Values from experiment

Q: What vacancy migration energy has been measured for AgBr (for Ag)?
A: 0.3 eV.

Q: What vacancy migration energy has been measured for Si (doubly negative vacancy, low-resistivity n-type)?
A: 0.18 eV.

Task: give the experimental result for KBr (for Br).
Answer: vacancy migration energy 0.9 eV

Task: give the experimental result for KBr (cation vacancy, migration enthalpy, for K).
Answer: vacancy migration energy 0.65 eV